[experimental] BN (hexagonal, pyrolytic BN, along c, 373 K): thermal conductivity = 1.72 W/(m K)
[experimental] Zr (800 K): thermal conductivity = 21 W/(m K)
[experimental] Pt (293 K): thermal conductivity = 70.3 W/(m K)
[experimental] Pb (293 K): thermal conductivity = 36 W/(m K)